Measurements on Br (solid, 0 K) yield a cohesive energy of 1.2 eV per atom.

By experiment, one obtains for C (enthalpy of sublimation) a cohesive energy of 7.4 eV per atom.

By experiment, one obtains for Cs (sublimation energy at 0 K, 0 K) a cohesive energy of 0.81 eV per atom.

Measurements on Pb (298 K) yield a cohesive energy of 2 eV per atom.

Measurements on U yield a cohesive energy of 5.5 eV per atom.

By experiment, one obtains for Pt (sublimation enthalpy) a cohesive energy of 6 eV per atom.

Measurements on Cl (solid, heat of sublimation) yield a cohesive energy of 1.4 eV per atom.

By experiment, one obtains for Ge a cohesive energy of 3.9 eV per atom.

Measurements on MoB2 (hexagonal, atomization energy from thermochemical data at 298 K, 298 K) yield a cohesive energy of 6.5 eV per atom.

By experiment, one obtains for TiF3 a cohesive energy of 5.4 eV per atom.

Measurements on I (sublimation enthalpy to atoms) yield a cohesive energy of 1.1 eV per atom.

By experiment, one obtains for InCl3 a cohesive energy of 2.9 eV per atom.

By experiment, one obtains for Te (0 K) a cohesive energy of 2 eV per atom.

Measurements on Ga (0 K) yield a cohesive energy of 2.8 eV per atom.

By experiment, one obtains for Ag (fcc, sublimation energy, Einstein model analysis) a cohesive energy of 3 eV per atom.

By experiment, one obtains for Ar (solid) a cohesive energy of 0.08 eV per atom.

Measurements on Ba yield a cohesive energy of 1.8 eV per atom.

Measurements on Th yield a cohesive energy of 5.9 eV per atom.

By experiment, one obtains for NbB2 (hexagonal, atomization energy from thermochemical data at 298 K, 298 K) a cohesive energy of 7 eV per atom.

Measurements on Mg (heat of sublimation) yield a cohesive energy of 1.5 eV per atom.

By experiment, one obtains for Fe (sublimation energy) a cohesive energy of 4.3 eV per atom.

By experiment, one obtains for AlAs (F-43m, zincblende) a cohesive energy of 4 eV per atom.

By experiment, one obtains for AgGaTe2 a cohesive energy of 2.8 eV per atom.

Measurements on CsCl yield a cohesive energy of 3.3 eV per atom.

Measurements on Ne (Fm-3m, fcc, extrapolated to 0 K and zero pressure, 0 K) yield a cohesive energy of 0.02 eV per atom.

By experiment, one obtains for BeCl2 a cohesive energy of 3.7 eV per atom.

By experiment, one obtains for As a cohesive energy of 3 eV per atom.

Measurements on Tl (0 K) yield a cohesive energy of 1.9 eV per atom.

By experiment, one obtains for CrCl2 a cohesive energy of 3.6 eV per atom.

By experiment, one obtains for Mg (sublimation energy at 0 K, 0 K) a cohesive energy of 1.5 eV per atom.

Measurements on Al (sublimation energy) yield a cohesive energy of 3.3 eV per atom.

Measurements on CaO yield a cohesive energy of 5.4 eV per atom.